Values from experiment

Ca0.67Na0.33Al1.67Si2.33O8 (plagioclase, in air, for Nd, along perpendicular to [010]) | lab-measured | activation energy of diffusion 4.9438 eV
CdTe (p-type, below 480 C, near minimum total pressure, for O) | lab-measured | activation energy of diffusion 0.14 eV
La2CuO4 (orthorhombic, for O, along c, 873 to 1173 K) | lab-measured | activation energy of diffusion 0.97 eV
TlBr (for Tl, 573 to 693 K) | lab-measured | activation energy of diffusion 1.19 eV
Ti (Im-3m, β, below about 1200 C, for Zr) | lab-measured | activation energy of diffusion 1.5351 eV
Si (for Ge) | lab-measured | activation energy of diffusion 5.3 eV
Mo (for H) | lab-measured | activation energy of diffusion 0.39 eV
NaCl (Fm-3m, NaCl structure, for Na, 823 to 993 K) | lab-measured | activation energy of diffusion 1.8 eV
NaCl (saturation value, fully associated complexes, for Cd, 548 to 773 K) | lab-measured | activation energy of diffusion 0.92 eV
V (for H) | lab-measured | activation energy of diffusion 0.04306 eV
H2O (ice, self-diffusion, for H2O, 213 to 273 K) | lab-measured | activation energy of diffusion 0.61 eV
Ge (for Ge) | lab-measured | activation energy of diffusion 3.09 eV
Si (interstitial diffusion, fit to combined high- and low-temperature data, for Cr, 293 to 1473 K) | lab-measured | activation energy of diffusion 0.81 eV
GaSb (F-43m, zincblende, for Ga) | lab-measured | activation energy of diffusion 3.15 eV
Si (self-diffusion, for Si) | lab-measured | activation energy of diffusion 4.7701 eV
BeO (lattice diffusion, for Be) | lab-measured | activation energy of diffusion 3.9799 eV
Si (interstitial solute, for He) | lab-measured | activation energy of diffusion 1.26 eV
GaAs (low temperatures, below about 790 C, ZnSiO3 surface source, rapid thermal drive-in, for Zn) | lab-measured | activation energy of diffusion 1.1 eV
Zr (low H concentration, for H) | lab-measured | activation energy of diffusion 0.5 eV
Cu (mono-vacancy contribution, approximate, for Cu) | lab-measured | activation energy of diffusion 2.1 eV
SiO2 (amorphous, silica glass, for H2) | lab-measured | activation energy of diffusion 0.685 eV
Ge (for Li, 323 to 423 K) | lab-measured | activation energy of diffusion 0.43 eV
Fe (fcc, for C) | lab-measured | activation energy of diffusion 1.4287 eV
ZnCr2O4 (for Zn) | lab-measured | activation energy of diffusion 3.7 eV